AlGe₂ is a metal ($E_g$ = 0 eV). Ge₁₃Lu₃Ru₄ is a metallic conductor, and has no band gap.